{"formula": "Sm (α (rhombohedral), hexagonal sites)", "source": "lab-measured", "Néel temperature [K]": 109}
{"formula": "EuTiO3 (perovskite)", "source": "lab-measured", "Néel temperature [K]": 5.5}
{"formula": "Cr2O3 (corundum structure)", "source": "lab-measured", "Néel temperature [K]": 306}
{"formula": "La2CuO4 (orthorhombic, annealed crystal)", "source": "lab-measured", "Néel temperature [K]": 325}
{"formula": "La1.88Ba0.12CuO4 (TLT, Cu spin ordering, x approximately 0.12)", "source": "lab-measured", "Néel temperature [K]": 38}
{"formula": "CrOCl (Pmmn)", "source": "lab-measured", "Néel temperature [K]": 13.5}
{"formula": "La2CuO4 (approximate, undoped)", "source": "lab-measured", "Néel temperature [K]": 300}
{"formula": "Nd (P63/mmc, dhcp, ordering of hexagonal sites)", "source": "lab-measured", "Néel temperature [K]": 19}